Experimental results

[lab-measured] Fe80B20 (amorphous): density = 7.51 g/cm³
[lab-measured] Fe80P20 (amorphous): density = 7.13 g/cm³
[lab-measured] CoO (Fm-3m, rocksalt): density = 6.5 g/cm³
[lab-measured] Pt0.6466Ir0.3534 (polycrystal, annealed): density = 21.79 g/cm³
[lab-measured] PbWO4 (I41/a, stolzite, X-ray density): density = 8.408 g/cm³
[lab-measured] BaTi0.92Ce0.08O3 (powder, cubic, X-ray density): density = 6.044 g/cm³
[lab-measured] Ba7.79Ga14.81Si31.40 (polycrystal, clathrate, 298 K): density = 4.34 g/cm³
[lab-measured] SiO2 (amorphous, vitreous, 273 K): density = 2.195 g/cm³
[lab-measured] TiO2 (I41/amd, anatase): density = 3.99 g/cm³
[lab-measured] Al2SiO5 (P-1, kyanite): density = 3.63 g/cm³
[lab-measured] K1.46Pb3.08Bi11.46Se21 (monoclinic, calculated from X-ray cell): density = 7.485 g/cm³
[lab-measured] Fe6(PO4)4(OH)5(H2O)4 (C2/c, beraunite, measured specific gravity): density = 3 g/cm³
[lab-measured] NH4Fe(SO4)2(H2O)12 (cubic, 298 K): density = 1.71 g/cm³
[lab-measured] Ta5Si3 (I4/mcm, α, B3Cr5 type): density = 13.03 g/cm³
[lab-measured] V2O5 (specific gravity relative to water, 293 K): density = 3.36 g/cm³
[lab-measured] ZrSi: density = 5.56 g/cm³